By experiment, one obtains for GaAs ((100) face, 1e+17 carriers per cm³, n-type, Te-doped, abrupt interface, with Al) a Schottky barrier for electrons of 0.7 eV.
Measurements on Al2O3 (film, barrier 2 of asymmetric Al-Al2O3-Al tunnel junction, with Al) yield a Schottky barrier for electrons of 1.8 eV.
By experiment, one obtains for Si (n-type, with Pd) a Schottky barrier for electrons of 0.71 eV.
Measurements on Si (with ErSi2) yield a Schottky barrier for electrons of 0.28 eV.
Measurements on GaAs (n-type, HCl:H2O cleaned, as-deposited contact, with Cu) yield a Schottky barrier for electrons of 0.9 eV.
By experiment, one obtains for GaAs ((110) face, n-type, chemically etched surface, with Pb, 300 K) a Schottky barrier for electrons of 0.76 eV.
By experiment, one obtains for CdTe ((110) face, UHV-cleaved, specimen B, with Au) a Schottky barrier for electrons of 0.91 eV.
By experiment, one obtains for SiC (n-type, highest reported value, with Pd, 300 K) a Schottky barrier for electrons of 1.2 eV.